Laboratory data

When FeS2 (Pa-3, pyrite, approximate) is measured, the electron mobility is 100 cm²/(V s).
When GaP (low-field) is measured, the electron mobility is 160 cm²/(V s).
Researchers measured SiC (P63mc, film, 4H, n-type epilayer, 300 K) and found that its electron mobility is 948 cm²/(V s).
When In0.72Ga0.28As0.60P0.40 (film, 5.2e+17 carriers per cm³, Sn-doped n-type LPE layer, nominal composition, Hall, 300 K) is measured, the electron mobility is 1839 cm²/(V s).
When GaN (film, 2e+16 carriers per cm³, HVPE layer on undoped GaN buffer, two-layer corrected, compensated, Hall, 300 K) is measured, the electron mobility is 630 cm²/(V s).
When Li (Hall mobility, conductivity times Hall constant, Hall) is measured, the electron mobility is 20 cm²/(V s).
Researchers measured InAs (maximum (intrinsic or purest) value, 300 K) and found that its electron mobility is 33000 cm²/(V s).
When Na (Hall, 298 K) is measured, the electron mobility is 50.7 cm²/(V s).
Researchers measured ZnO (film, 5e+20 carriers per cm³, Al-doped, spatial ALD film grown at 200 C) and found that its electron mobility is 6 cm²/(V s).
Researchers measured Hg0.8Cd0.2Te (n-type, 77 K) and found that its electron mobility is 200000 cm²/(V s).
When GaAs (film, 3.5e+15 carriers per cm³, 2.6 um thick layer, Hall, 70 K) is measured, the electron mobility is 20730 cm²/(V s).
When MnO (Hall, 1473 K) is measured, the electron mobility is 9.3 cm²/(V s).
Researchers measured SiC (P63mc, 6H, donor doping 1e16 cm-3, in the basal plane) and found that its electron mobility is 400 cm²/(V s).
When SnS (4.5e+17 carriers per cm³, Br-doped n-type, in-plane of layers, approximate, 823 K) is measured, the electron mobility is 30 cm²/(V s).
Researchers measured InP (semi-insulating, Fe-doped, LEC-grown, Hall, 298 K) and found that its electron mobility is 2710 cm²/(V s).
Researchers measured SiC (6H, approximate, high-purity material, along c) and found that its electron mobility is 100 cm²/(V s).
When Zn0.9Al0.1O (P63mc, film, wurtzite, heavily doped n-type, vacuum-deposited, c-axis oriented film, Hall, 298 K) is measured, the electron mobility is 0.25 cm²/(V s).
Researchers measured In2O3 (film, 2e+20 carriers per cm³, doped 1 at.% Zn, spray pyrolysis, annealed 250 C 1 h, Hall, 298 K) and found that its electron mobility is 0.93 cm²/(V s).
When CdO (Fm-3m, film, rocksalt, n-type, high electron concentration, 298 K) is measured, the electron mobility is 130 cm²/(V s).
When GaN (wurtzite, 298 K) is measured, the electron mobility is 1300 cm²/(V s).
Researchers measured GaN (P63mc, film, wurtzite, n-type, approximate peak mobility, 3 um epilayer on c-axis sapphire, AlN buffer, 8.37e16 cm-3 electrons at 300 K, Hall, 125 K) and found that its electron mobility is 1000 cm²/(V s).
When In2O3 (film, maximum, grown by PA-MBE, Hall, 100 K) is measured, the electron mobility is 1290 cm²/(V s).
Researchers measured ZnP2 (P21/c, β, monoclinic) and found that its electron mobility is 3.5 cm²/(V s).
When HgSe (F-43m, sphalerite) is measured, the electron mobility is 18500 cm²/(V s).
When Sn (α, 300 K) is measured, the electron mobility is 1400 cm²/(V s).
When SiC (4H, n-type, approximate) is measured, the electron mobility is 1000 cm²/(V s).
When GaAs (semi-insulating, undoped, Hall, 420 K) is measured, the electron mobility is 3500 cm²/(V s).
Researchers measured ZnO (film, 3.1e+18 carriers per cm³, n-type, PLD film on sapphire, deposited at 500 C, in the basal plane, Hall, 300 K) and found that its electron mobility is 20.1 cm²/(V s).
Researchers measured InP (film, 2.2e+18 carriers per cm³, n-type, epitaxial film, Hall, 298 K) and found that its electron mobility is 1590 cm²/(V s).
When IrSb3 (Im-3, 7.2e+17 carriers per cm³, skutterudite, n-type, 298 K) is measured, the electron mobility is 10 cm²/(V s).
Researchers measured InSb (zincblende, 300 K) and found that its electron mobility is 80000 cm²/(V s).
When InS (orthorhombic) is measured, the electron mobility is 50 cm²/(V s).